Laboratory data

| composition | standard entropy [J/(mol K)], measured |
|---|---|
| V2O5 (298 K) | 131 |
| KAlSi2O6 (leucite, 298 K) | 200.08 |
| KCl (298 K) | 82.68 |
| CaAl2Si2O8 (anorthite, 298 K) | 199 |